- TlBa2(Ca0.83Tl0.17)Cu2O6.75 (P4/mmm, Tl-1212, apical oxygen, displaced Tl site, for Tl-O, 298 K): bond length (experimental) 2.06 Å
- MnTiO3 (R-3, ilmenite, shorter of two Mn-O distances, for Mn-O): bond length (experimental) 2.1 Å
- Cs2S6 (3rd (central) bond along S6 chain, for S-S): bond length (experimental) 2.03 Å
- RhP3 (Im-3, skutterudite, longer side of pnicogen rectangle, for P-P): bond length (experimental) 2.323 Å
- BaIrO3 (C2/m, 9R, mean over Ir1 octahedron, refined composition BaIrO2.94, for Ir-O): bond length (experimental) 2.01 Å
- Mg(PO2Cl2)2(POCl3)2 (P-1, P(1)-O(1), POCl3 group, for P-O): bond length (experimental) 1.41 Å
- AlO(OH) (diaspore (α), mean of six to O and OH, octahedral Al, for Al-O): bond length (experimental) 1.915 Å
- KBr (Fm-3m, rocksalt, for K-Br, 293 K): bond length (experimental) 3.298 Å
- Lu (to 6 neighbours in adjacent layers, for Lu-Lu, 298 K): bond length (experimental) 3.434 Å
- LiNi0.75Co0.15Mn0.1O2 (R-3m, 3a site, average over mixed cations, for Mn-O): bond length (experimental) 1.9764 Å
- V2O3 (monoclinic, low-temperature insulating phase, for V-V): bond length (experimental) 2.745 Å
- AgCl (Fm-3m, rock salt, for Ag-Cl, 298 K): bond length (experimental) 2.77 Å
- Na2Te (antifluorite, for Na-Te): bond length (experimental) 3.17 Å
- CoTe (NiAs type, for Co-Te): bond length (experimental) 2.62 Å
- Te5O4F22 (I41/a, mean, central octahedron, for Te-F): bond length (experimental) 1.85 Å
- FeSi2 (Cmce, OsSi2 type, for Fe-Fe, 298 K): bond length (experimental) 2.967 Å